Experimental results

compound, source, electron affinity [eV]
InP (cubic), experimental, 4.4
"CdSe (P63mc, wurtzite, 300 K)", experimental, 5
ZnS (hexagonal), experimental, 3.9
"CdSe (P63mc, wurtzite)", experimental, 4.6
BaTiO3, experimental, 3.8
"ZnS (P63mc, wurtzite)", experimental, 3.9
"C (diamond, clean surface, not hydrogen-terminated)", experimental, 0.35
ZnO (approximate value), experimental, 4.4
CdTe, experimental, 4.2
CaO, experimental, 1
Zn2Mo3O8 (film), experimental, 4.4
"GaAs (F-43m, zincblende, 298 K)", experimental, 4
"K2CsSb (cubic, p-type)", experimental, 1.1
"Kr (solid, from electron ground-state energy V0 relative to vacuum, 20 K)", experimental, 0.25
"C ((100) face, diamond, clean surface, annealed at 1150 C)", experimental, 0.7
"Na2KSb (film, activated with trace caesium, approximate)", experimental, 0.55
"GaN ((0001) face, p-type, residual surface oxygen and carbon)", experimental, 4
Sb2Se3 (film), experimental, 4.2
"SnO2 (film, ionisation energy minus optical gap, RF sputtered, Ar:O2 flow 4:6)", experimental, 4.2
ZnO (hexagonal), experimental, 4.6
BN (cubic), experimental, -0.3
"InAs (F-43m, zincblende, 298 K)", experimental, 4.9
AlN, experimental, 1.9
GaP, experimental, 3.6